Experimental results

Researchers measured InBO3 (R-3c, calcite type) and found that its unit cell is a = 4.823 Å, c = 15.456 Å.
Researchers measured NH4H2PO4 (tetragonal, paraelectric, 293 K) and found that its unit cell is a = 7.499 Å, c = 7.549 Å.
When Ba5Si8O21 (monoclinic) is measured, the unit cell is b = 4.699 Å.
Researchers measured H2O (ice I) and found that its unit cell is a = 4.47 Å, c = 7.33 Å.